Experimental results

composition	linear thermal expansion coefficient (experimental) [10⁻⁶/K]
NaCl (rocksalt)	41
Al2O3 (ruby, Cr-doped (ruby), 293 to 323 K)	5.8
Ar (solid, 20 K)	150
C (amorphous, vitreous carbon, 373 K)	3.2
ZrVPO7 (Pa-3, ceramic, cubic, mean, above transition, 435 to 750 K)	-1.1
ThO2	9.7
ZrC (Fm-3m, NaCl type, nominal 20-1000 C mean, from bond distances, 293 to 1273 K)	7
ZnS (P63mc, wurtzite, nominal 20-1000 C mean, from mean bond distances, 293 to 1273 K)	10
Cd (500 K)	36
Al2O3 (R-3c, α (corundum), along c, 273 to 1400 K)	8.8
KH2PO4 (along [100], 298 K)	26
La2NiO4 (oxygen-excess La2NiO4+delta, same value in orthorhombic Fmmm and tetragonal I4/mmm phases)	13